Values from experiment

| compound | core-level binding energy [eV], lab-measured |
|---|---|
| Mg(OH)2 (film, Mg 2p, component in passive film, for Mg) | 50.35 |
| BaCO3 (3d5/2, for Ba) | 779.9 |